compound & method & thermal conductivity [W/(m K)] \\
\hline
Zn (293 K) & experiment & 114 \\
UO2 (average over the temperature range, 473 to 1273 K) & experiment & 3.6 \\
Tl (pure, 373 K) & experiment & 41.8 \\
SiB4 (R-3m, polycrystal, boron-carbide type, 773 K) & experiment & 4.7 \\
CaF2 (Fm-3m, fluorite) & experiment & 9.71 \\
Cu0.7Zn0.3 (150 K) & experiment & 85 \\
Ag (99.99% pure, 173 K) & experiment & 431 \\
SiO2 (amorphous, 224 K) & experiment & 1.3 \\